Values from experiment

Researchers measured Am3Te4 (I-43d, Th3P4 type) and found that its unit cell is a = 9.394 Å.

When HfB2 (hexagonal) is measured, the unit cell is a = 3.142 Å, c = 3.476 Å.

When GdVO3 (orthorhombic perovskite, Pbnm, 298 K) is measured, the unit cell is a = 5.344 Å, b = 5.623 Å, c = 7.632 Å.

Researchers measured HgCl (I4/mmm, HgCl type) and found that its unit cell is a = 4.46 Å, c = 10.91 Å.

When Na2Al22O34 (β-alumina) is measured, the unit cell is a = 5.58 Å, c = 22.45 Å.

Researchers measured UOs3B2 (P6/mmm, hexagonal CeCo3B2 type, subcell) and found that its unit cell is a = 5.523 Å, c = 2.976 Å.

Researchers measured NbC (298 K) and found that its unit cell is a = 4.47 Å.

Researchers measured Hg4SiS6 (monoclinic) and found that its unit cell is c = 12.279 Å.

Researchers measured CaMg2 (P63/mmc, C14) and found that its unit cell is a = 6.23 Å, c = 10.12 Å.

When SrC2 (cubic, high-temperature phase, stable above 370 C) is measured, the unit cell is a = 6.25 Å.

Researchers measured TlHg(NO2)3 (perovskite) and found that its unit cell is a = 5.39 Å.

When PbSeO3 (molybdomenite) is measured, the unit cell is a = 6.86 Å, b = 5.48 Å, c = 4.5 Å.

When Na2UF6 (γ, orthorhombic) is measured, the unit cell is a = 5.56 Å, b = 4.01 Å, c = 11.64 Å.

Researchers measured Ba2FeOsO6 (P63/mmc, hexagonal BaTiO3 type) and found that its unit cell is a = 5.76 Å, c = 14.1 Å.

When Th (β, high-temperature phase, stable above 1360 C) is measured, the unit cell is a = 4.11 Å.

Researchers measured CeSb (Fm-3m, B1) and found that its unit cell is a = 6.388 Å.